Task: give the experimental result for GaP (F-43m, zincblende, to beta-tin structure, beginning of transition).
Answer: transition pressure 215 kbar

Task: give the experimental result for Si (first phase transition).
Answer: transition pressure 120 kbar

Task: give the experimental result for PbTe (Fm-3m, rock-salt, to orthorhombic).
Answer: transition pressure 55 kbar

Q: What transition pressure has been measured for Ca (first high-pressure form, structure unknown, approximate, to second unknown structure, 298 K)?
A: 300 kbar.

Q: What transition pressure has been measured for HgTe (to cinnabar (B9) structure)?
A: 20 kbar.

Task: give the experimental result for SmS (Fm-3m, NaCl structure, to metallic phase, same crystal structure).
Answer: transition pressure 6.5 kbar

Q: What transition pressure has been measured for ZnSe (on up-stroke)?
A: 137 kbar.

Task: give the experimental result for Pb (increasing pressure, 298 K).
Answer: transition pressure 142 kbar

Task: give the experimental result for KCl (Fm-3m, rock-salt, to CsCl structure (Pm3m)).
Answer: transition pressure 20 kbar

Task: give the experimental result for Bi (III, to Bi V, equilibrium, 298 K).
Answer: transition pressure 77 kbar

Q: What transition pressure has been measured for Cs (Fm-3m, Cs II (fcc), to fcc Cs III)?
A: 42 kbar.

Task: give the experimental result for Cs (Fm-3m, fcc (Cs II), to fcc (Cs III), isostructural).
Answer: transition pressure 42 kbar

Task: give the experimental result for Yb (fcc, to bcc, 300 K).
Answer: transition pressure 40 kbar

Task: give the experimental result for RbCl (Fm-3m, NaCl structure, to CsCl structure).
Answer: transition pressure 5.3 kbar

Q: What transition pressure has been measured for Bi (rhombohedral As type, to monoclinic)?
A: 25 kbar.

Task: give the experimental result for PbSe (Fm-3m, rock salt, to orthorhombic D2h16 structure).
Answer: transition pressure 43 kbar